Experimental results

BeO (291 K) | experimental | formation enthalpy -144 kcal/mol
SrO2 (298 K) | experimental | formation enthalpy -153.6 kcal/mol